compound & method & Poisson's ratio \\
\hline
Pu (α-Pu) & experiment & 0.18 \\
Si (quasi-isotropic, 298 K) & experiment & 0.2248 \\
Zn (hexagonal) & experiment & 0.29 \\
MgAl2O4 (spinel, isotropic polycrystalline average) & experiment & 0.26 \\
Ni80P20 (amorphous, film, nu13, axis 3 = growth direction, electroless film, 303 K) & experiment & 0.21 \\
YVO4 (Nd-doped) & experiment & 0.33 \\
Si3N4 (ceramic, ceramic of density 3.1 g/cm3) & experiment & 0.22 \\
W0.74Re0.26 (296 K) & experiment & 0.3 \\
BaTiO3 (296 K) & experiment & 0.34 \\
W (Im-3m, polycrystal, bcc, derived from measured elastic moduli) & experiment & 0.3 \\
Cr (293 K) & experiment & 0.21 \\
Al2SiO5 (Pnma, sillimanite, isotropic average) & experiment & 0.2705 \\
Ir (cubic, 298 K) & experiment & 0.2495 \\
SiC (ceramic, hot pressed, grade SiC-SC-1RN) & experiment & 0.154 \\
SiC (ceramic, hot-pressed) & experiment & 0.147 \\
Bi6Cu2Se3.2Cl0.8O6 (polycrystal) & experiment & 0.26 \\
Pt (single crystal or bulk) & experiment & 0.39 \\
Al2O3 (ceramic, 99.9% purity, 3.92 g/cm3, grain size 3 um) & experiment & 0.22 \\
Se (hexagonal, isotropic average from single-crystal elastic constants) & experiment & 0.27 \\
MgCO3 (R-3c, magnesite) & experiment & 0.247 \\
Pb (polycrystal, fcc, Voigt average from single-crystal elastic constants) & experiment & 0.392 \\
Si (film, polysilicon, 3.5 um thick, mean of all production runs) & experiment & 0.22 \\
Al2O3 (ceramic, typical value, density 3.75 g/cm3, not fully dense) & experiment & 0.26 \\
SiC (4H, 298 K) & experiment & 0.14 \\
SiO2 (amorphous, fused silica, Corning 7957) & experiment & 0.16 \\
Fe (298 K) & experiment & 0.3 \\
Ag (polycrystal, worked, 291 K) & experiment & 0.379 \\
CaCO3 (R-3c, calcite, Hill average from measured single-crystal stiffnesses, 298 K) & experiment & 0.314 \\
Au (isotropic aggregate, 293 K) & experiment & 0.44 \\
Ba8Al15Si31 (sample A, density 3.196 g/cm3, 298 K) & experiment & 0.246 \\
PbS (treated as isotropic solid) & experiment & 0.267 \\
Ca5(PO4)3Cl (powder, apatite, synthetic, isotropic compact, extrapolated from high pressure to full density) & experiment & 0.27 \\